By experiment, one obtains for Fe2O3 (R-3c, haematite, to non-corundum high-pressure phase) a transition pressure of 55 GPa.